Experimental results

When LiI (6Li isotope, Eu-doped, specific gravity) is measured, the density is 4.08 g/cm³.

When Cu2BaSnS4 (trigonal, calculated from X-ray cell) is measured, the density is 4.582 g/cm³.